Experimental results

W0.75Re0.25 (25 wt% Re, 2273 K) was studied experimentally, and its resistivity equals 82 μΩ cm.

As measured, Gd48Au52 (amorphous, film, 4.2 K) is found to have a resistivity of 102 μΩ cm.

As measured, Cu0.046Ni0.954 (polycrystal, 350 K) is found to have a resistivity of 15.69 μΩ cm.

As measured, VSi2 (hexagonal) is found to have a resistivity of 66.5 μΩ cm.

TiC0.79 (298 K) was studied experimentally, and its resistivity equals 101 μΩ cm.

As measured, Co2B (298 K) is found to have a resistivity of 33 μΩ cm.

As measured, W (conductivity, dc, 298 K) is found to have a resistivity of 5.49 μΩ cm.

Fe0.879Si0.121 (6.5 wt% Si alloy) was studied experimentally, and its resistivity equals 82 μΩ cm.

U3As4 (I-43d, Th3P4 type, along [100], 300 K) was studied experimentally, and its resistivity equals 485 μΩ cm.

Ni0.732Cu0.131Fe0.118Mo0.019 (72% Ni, 14% Cu, 3% Mo) was studied experimentally, and its resistivity equals 56 μΩ cm.

As measured, Pt0.929Pd0.071 (solid solution) is found to have a resistivity of 14.68 μΩ cm.

TiSi2 (bulk material, depends strongly on preparation) was studied experimentally, and its resistivity equals 18 μΩ cm.

As measured, Cr (bcc) is found to have a resistivity of 13.1 μΩ cm.

Y (P63/mmc, hcp, 298 K) was studied experimentally, and its resistivity equals 59.6 μΩ cm.

Cu (140 K) was studied experimentally, and its resistivity equals 0.635 μΩ cm.

As measured, Co (298 K) is found to have a resistivity of 5.88 μΩ cm.

As measured, Ca (ideal, residual resistivity subtracted, 80 K) is found to have a resistivity of 0.57 μΩ cm.

Hg (rhombohedral, in the basal plane, 85.65 K) was studied experimentally, and its resistivity equals 7.37 μΩ cm.

As measured, Sc is found to have a resistivity of 61.01 μΩ cm.

Au0.98Ge0.02 (disordered solid solution) was studied experimentally, and its resistivity equals 11.5 μΩ cm.

W (electrical conductivity, 298 K) was studied experimentally, and its resistivity equals 4.9 μΩ cm.

As measured, Pt0.826Rh0.174 (polycrystal, melted, annealed, Pt-10 wt% Rh, 298 K) is found to have a resistivity of 18.4 μΩ cm.

As measured, Cu0.989Ni0.011 (99 wt% Cu, 400 K) is found to have a resistivity of 3.62 μΩ cm.

Al (commercial purity, grade L2) was studied experimentally, and its resistivity equals 2.83 μΩ cm.